Laboratory data

By experiment, one obtains for HoBa2Cu4O8 (124) a unit cell of a = 3.84 Å, b = 3.87 Å, c = 27.221 Å.

By experiment, one obtains for BaCO3 (Pmcn setting) a unit cell of a = 5.329 Å, b = 8.928 Å.

By experiment, one obtains for Li6PS5Cl (F-43m, powder, argyrodite) a unit cell of a = 9.856 Å.

Measurements on Mn (Im-3m, bcc, high-temperature bcc phase, above 1143 °C) yield a unit cell of a = 3.08 Å.

By experiment, one obtains for Co2MnSn (Fm-3m, L2_1 Heusler) a unit cell of a = 5.999 Å.

By experiment, one obtains for K3Ir(NO2)6 (Fm-3) a unit cell of a = 10.59 Å.

Measurements on H0.9MoO3 yield a unit cell of a = 3.796 Å, b = 14.531 Å, c = 3.863 Å.

Measurements on SnAs (Fm-3m, rock-salt (B1)) yield a unit cell of a = 5.692 Å.

By experiment, one obtains for Fe21W2C6 (D8_4 ordered) a unit cell of a = 10.533 Å.

Measurements on ReOF4 (monoclinic) yield a unit cell of a = 19.01 Å, b = 5.57 Å, c = 14.72 Å.

Measurements on Co (P63/mmc, hcp, 298 K) yield a unit cell of a = 2.5 Å, c = 4.1 Å.

By experiment, one obtains for LaFe0.5V0.5O3 (GdFeO3 type, Pbnm setting) a unit cell of b = 5.557 Å.

Measurements on LaNi5 (P6/mmm) yield a unit cell of a = 5.013 Å, c = 3.984 Å.

Measurements on Sb2FeO4 yield a unit cell of a = 8.609 Å, c = 5.917 Å.

Measurements on Pd3Hf (P63/mmc, D0_24) yield a unit cell of a = 5.593 Å, c = 9.193 Å.

Measurements on NaAl3Si3O10(OH)2 (paragonite, synthetic) yield a unit cell of b = 8.92 Å.

By experiment, one obtains for Mg(UO2)(B2O5) a unit cell of a = 9.747 Å, b = 7.315 Å, c = 7.911 Å.

Measurements on Mg3Sb2 (P-3m1, trigonal A-type La2O3 structure, 298 K) yield a unit cell of a = 4.573 Å, c = 7.229 Å.

By experiment, one obtains for ZnS (P63mc, 6H) a unit cell of a = 3.813 Å, c = 18.69 Å.

Measurements on CoSe1.90 (Pa-3, pyrite) yield a unit cell of a = 5.861 Å.

By experiment, one obtains for Pr5Co2B6 (R-3m, 298 K) a unit cell of a = 5.457 Å, c = 24.718 Å.

Measurements on Co3O4 (Fd-3m, spinel) yield a unit cell of a = 8.065 Å.

Measurements on Fe0.924O (from fit to thermal expansion data, at 0 C, 273 K) yield a unit cell of a = 4.294 Å.

Measurements on (NH4)2AgBi(NO2)6 (J2_1 or related cubic structure) yield a unit cell of a = 11.12 Å.

Measurements on La0.3Sr0.7Al0.65Ta0.35O3 (cubic) yield a unit cell of a = 3.868 Å.

By experiment, one obtains for TaCo3 (α, f.c.c.) a unit cell of a = 3.647 Å.

Measurements on Cs2TlMoF6 (Fm-3m, powder, elpasolite) yield a unit cell of a = 9.39 Å.

By experiment, one obtains for Gd2Co17 (P63/mmc, Th2Ni17 type) a unit cell of a = 8.364 Å, c = 8.141 Å.

Measurements on EuTiO3 (powder, CaTiO3 type (perovskite), doubled perovskite cell) yield a unit cell of a = 7.81 Å.

Measurements on Ca2GeS4 (orthorhombic) yield a unit cell of b = 8.19 Å.

By experiment, one obtains for Tb2O2Bi0.8 (polycrystal, nominal composition, Bi-deficient) a unit cell of a = 3.897 Å, c = 13.193 Å.

Measurements on PbZrO3 (orthorhombic (I)) yield a unit cell of a = 5.88 Å, b = 11.772 Å, c = 8.22 Å.